According to lab measurements, Au (specific gravity, pure) has a density of 19.3 g/cm³.

According to lab measurements, Th (α, 293 K) has a density of 11.71 g/cm³.

According to lab measurements, Na8K3Fe(SO4)6(OH)2(H2O)10 (ungemachite) has a density of 2.29 g/cm³.

According to lab measurements, Al2SiO4F2 (topaz, natural gem, 298 K) has a density of 3.53 g/cm³.

According to lab measurements, BN (P63mc, wurtzite, theoretical density from lattice) has a density of 3.49 g/cm³.

According to lab measurements, Se (grey hexagonal, 293 K) has a density of 4.81 g/cm³.

In the laboratory, Na2CO3 shows a density of 2.533 g/cm³.

According to lab measurements, Li2SrSiS4 (tetragonal) has a density of 2.661 g/cm³.

According to lab measurements, Li3N has a density of 1.27 g/cm³.

In the laboratory, CaWO4 (I41/a, scheelite, given as specific gravity) shows a density of 6.1 g/cm³.

In the laboratory, H2O (Fd-3m, ice Ic) shows a density of 0.94 g/cm³.

According to lab measurements, SiO2 (amorphous, fused quartz, 273 K) has a density of 2.201 g/cm³.